Values from experiment

## MgF2 (film, at 500 nm, electron-beam evaporated)
Experimental results
refractive index: 1.37

## Nd0.1Gd0.9Al3(BO3)4 (at 404.7 nm, in the basal plane)
Experimental results
refractive index: 1.8142

## MgAlBO4 (at 589 nm, sinhalite, natural gem, some iron, least principal value)
Experimental results
refractive index: 1.67

## Mg6Al2(CO3)(OH)16(H2O)4 (at 589 nm, hydrotalcite, in the basal plane)
Experimental results
refractive index: 1.517

## CdTe (at 4133 nm)
Experimental results
refractive index: 2.68

## Ca4B10O19(H2O)20 (at 589 nm, tertschite, least principal value)
Experimental results
refractive index: 1.502

## CaSiO3 (at 589 nm, wollastonite (triclinic), middle principal value)
Experimental results
refractive index: 1.632

## K2PtCl6 (at 589 nm, cubic, approximate value)
Experimental results
refractive index: 1.825

## InN (film, 3e+20 carriers per cm³, at 821 nm, 300 K)
Experimental results
refractive index: 2.93

## CuGaSe2 (at 810 nm, at 1.53 eV)
Experimental results
refractive index: 2.97

## SnS (at 1000 nm, along b, 298 K)
Experimental results
refractive index: 4.55

## MgAl2O4 (Fd-3m, at 589 nm, spinel, red Verneuil-grown synthetic gem, near-stoichiometric)
Experimental results
refractive index: 1.72